Experimental results

NaBF4 (Cmcm, orthorhombic) by measurement -> density 2.47 g/cm³
Na (BCC) by measurement -> density 0.967 g/cm³
CaMg2Cl6(H2O)12 (tachhydrite) by measurement -> density 1.67 g/cm³
VC (Fm-3m, NaCl type, theoretical density) by measurement -> density 5.81 g/cm³
Ce(SO4)2 (291 K) by measurement -> density 3.91 g/cm³
EuB6 (Pm-3m, powder, CaB6 type) by measurement -> density 4.89 g/cm³
TiO2 (P42/mnm, rutile, from specific gravity) by measurement -> density 4.23 g/cm³
RbCl by measurement -> density 2.76 g/cm³